Measured properties

By experiment, one obtains for Ru (standard atomization enthalpy) a cohesive energy of 640 kJ/mol.